- Cu2Mg (293 K): unit cell (measured) a = 7.037 Å